Laboratory data

- Cd0.75Mn0.25Te (F-43m, zincblende): Vickers hardness (measured) 60 kgf/mm²